{"formula": "(ZrO2)0.85(Y2O3)0.15 (at 632.8 nm, cubic)", "source": "experimental", "refractive index": 2.1}
{"formula": "TiO2 (P42/mnm, film, at 400 nm, rutile, epitaxial film)", "source": "experimental", "refractive index": 3.2}
{"formula": "NaAlSi3O8 (at 589 nm, albite, single listed value)", "source": "experimental", "refractive index": 1.5}
{"formula": "BiAsO4 (at 589 nm, β, only one index listed)", "source": "experimental", "refractive index": 2.2}
{"formula": "B", "source": "experimental", "refractive index": 3.5}
{"formula": "Na4SnBe2Si6O16(OH)4 (at 589.3 nm, sorensenite, Kvanefjeld sample, middle principal value)", "source": "experimental", "refractive index": 1.6}
{"formula": "LiNbO3 (at 3051.48 nm, grown from congruent melt, Li/Nb = 0.946, in the basal plane, 297.5 K)", "source": "experimental", "refractive index": 2.2}
{"formula": "KAl11O17 (at 589 nm, beta alumina, along c)", "source": "experimental", "refractive index": 1.6}
{"formula": "Na6Mg(SO4)4 (at 589 nm, vanthoffite)", "source": "experimental", "refractive index": 1.5}
{"formula": "Al2.25Si0.75O4.875 (at 589 nm, mullite (3:2), middle principal value)", "source": "experimental", "refractive index": 1.6}
{"formula": "LaF3 (film, at 2000 nm, heated substrate)", "source": "experimental", "refractive index": 1.6}
{"formula": "CaBa(CO3)2 (at 589 nm, alstonite, natural crystal, Alston, middle principal value)", "source": "experimental", "refractive index": 1.7}
{"formula": "SiC (F-43m, at 671 nm, 3C (β))", "source": "experimental", "refractive index": 2.6}
{"formula": "ZnS (at 4300 nm, Irtran-2)", "source": "experimental", "refractive index": 2.2}
{"formula": "LiB3O5 (greatest principal value)", "source": "experimental", "refractive index": 1.6}
{"formula": "K6Ce4(SO4)9(H2O)8 (at 589 nm, greatest principal value)", "source": "experimental", "refractive index": 1.6}
{"formula": "AgGaS2 (at 5300 nm, along c)", "source": "experimental", "refractive index": 2.3}
{"formula": "Na2B4O5(OH)4(H2O)8 (at 589 nm, borax, anisotropic crystal)", "source": "experimental", "refractive index": 1.5}
{"formula": "Ca3Fe2(SiO4)3 (Ia-3d, at 589 nm, andradite, approximate, near-pure mineral)", "source": "experimental", "refractive index": 1.9}
{"formula": "BaSO4 (average index, barytes or precipitated)", "source": "experimental", "refractive index": 1.6}
{"formula": "Pt (at 633 nm)", "source": "experimental", "refractive index": 2.3}
{"formula": "K2(UO2)2(VO4)2(H2O)3 (at 589 nm, carnotite, middle principal value)", "source": "experimental", "refractive index": 1.9}
{"formula": "C (Fd-3m, at 550 nm, diamond, 298 K)", "source": "experimental", "refractive index": 2.4}
{"formula": "Mn4AsSi3O12(OH) (at 589 nm, tiragolloite)", "source": "experimental", "refractive index": 1.8}
{"formula": "BeAlSiO4(OH) (at 589 nm, euclase, least principal value)", "source": "experimental", "refractive index": 1.7}
{"formula": "Al(OH)3 (at 589 nm, gibbsite, greatest principal value)", "source": "experimental", "refractive index": 1.6}
{"formula": "RbTiOPO4 (at 404.7 nm, middle principal value, 298 K)", "source": "experimental", "refractive index": 1.9}
{"formula": "ZnSO4(H2O)7 (P212121, at 589 nm, goslarite, artificial crystals, greatest principal value)", "source": "experimental", "refractive index": 1.5}
{"formula": "CuSeO3(H2O)2 (at 589 nm, chalcomenite, nearly uniaxial, small 2V, least principal value)", "source": "experimental", "refractive index": 1.7}
{"formula": "GaAs (at 10600 nm)", "source": "experimental", "refractive index": 3.2}
{"formula": "Pt(NH3)2Cl2 (at 589 nm, greatest principal value)", "source": "experimental", "refractive index": 1.8}
{"formula": "MnCO3 (at 589 nm, rhodochrosite, natural mineral, along c)", "source": "experimental", "refractive index": 1.6}